{"formula": "Co(NH3)6Cl3 (1s, for N)", "source": "experimental", "core-level binding energy [eV]": 399.7}
{"formula": "Ca (2p3/2, for Ca)", "source": "experimental", "core-level binding energy [eV]": 347}